composition, source, unit cell
ZnGa2Se4 (tetragonal), experimental, c = 11.03 Å
"Zr (Im-3m, BCC, above 862 C)", experimental, a = 3.609 Å
Mo, experimental, a = 3.15 Å
"Ag0.5Au0.5 (0 °C intercept of fit to measurements from about 25 °C upwards, 273 K)", experimental, a = 4.075 Å
Zr (β), experimental, a = 3.617 Å
"ThCl4 (I41/amd, β)", experimental, a = 8.48 Å
WSi2 (tetragonal), experimental, c = 7.829 Å
"CdSe (P63mc, powder, wurtzite)", experimental, "a = 4.31 Å, c = 7.02 Å"
"In2O3 (R-3c, α, corundum)", experimental, "a = 5.487 Å, c = 14.51 Å"
CsBeF3, experimental, "a = 4.84 Å, b = 6.06 Å, c = 12.82 Å"
ErBa2Cu3O7 (nominal O7), experimental, b = 3.851 Å
"NaAlSi2O6 (polycrystal, jadeite, recovered from high pressure, in multiphase aggregate)", experimental, b = 8.563 Å